Values from experiment

- ZnO (P63mc, wurtzite, A1, bulk): zone-centre TO phonon (experimental) 380 cm⁻¹
- C (Fd-3m, diamond): zone-centre TO phonon (experimental) 1335 cm⁻¹
- C (Fd-3m, film, diamond, ultrananocrystalline film, zone-centre Raman line): zone-centre TO phonon (experimental) 1332 cm⁻¹
- EuS (Fm-3m, cubic): zone-centre TO phonon (experimental) 178.4 cm⁻¹
- GaN (hexagonal, A1, along c, 298 K): zone-centre TO phonon (experimental) 533 cm⁻¹
- GaN (film, cubic (c-GaN), on GaAs(001), 298 K): zone-centre TO phonon (experimental) 555 cm⁻¹
- GaN (P63mc, film, wurtzite, A1, film on sapphire): zone-centre TO phonon (experimental) 535 cm⁻¹
- C (film, diamond, polycrystalline CVD film, boron-doped): zone-centre TO phonon (experimental) 1332 cm⁻¹
- GaN (P63mc, wurtzite, E1): zone-centre TO phonon (experimental) 560 cm⁻¹
- CuCl (zincblende, 40 K): zone-centre TO phonon (experimental) 158 cm⁻¹
- LiI (Fm-3m, NaCl structure): zone-centre TO phonon (experimental) 144 cm⁻¹
- AgBr: zone-centre TO phonon (experimental) 80 cm⁻¹
- CdTe: zone-centre TO phonon (experimental) 144.7 cm⁻¹
- InAs: zone-centre TO phonon (experimental) 217.3 cm⁻¹
- RbBr (Fm-3m, film, NaCl structure, 200 K): zone-centre TO phonon (experimental) 90.5 cm⁻¹
- ZnO (P63mc, wurtzite, E1, bulk): zone-centre TO phonon (experimental) 413 cm⁻¹
- In0.53Ga0.47As (zincblende, InAs-type mode, 298 K): zone-centre TO phonon (experimental) 224 cm⁻¹
- GaSb (F-43m, zincblende): zone-centre TO phonon (experimental) 230 cm⁻¹
- InP: zone-centre TO phonon (experimental) 305 cm⁻¹
- Mg2Si: zone-centre TO phonon (experimental) 278 cm⁻¹
- Mg2Ge (Fm-3m, fluorite, infrared-active F1u mode): zone-centre TO phonon (experimental) 207 cm⁻¹
- BN (F-43m, zincblende): zone-centre TO phonon (experimental) 1054 cm⁻¹
- C (Fd-3m, diamond): zone-centre TO phonon (experimental) 1333 cm⁻¹
- ZnS: zone-centre TO phonon (experimental) 264 cm⁻¹